formula & method & resistivity [μΩ cm] \\
\hline
Ti (hexagonal, along c, 298 K) & experiment & 48 \\
Cu (electrolytic (ETP), typical value, 298 K) & experiment & 1.7 \\
VC0.88 (porous sample, corrected for porosity, 298 K) & experiment & 49.55 \\
Au (bulk) & experiment & 2.05 \\
UN (298 K) & experiment & 149 \\
Ni80Fe20 (film, PVD film) & experiment & 20 \\
Be (400 K) & experiment & 6.76 \\
Sc (P63/mmc, polycrystal, hcp, recommended average, 800 K) & experiment & 138 \\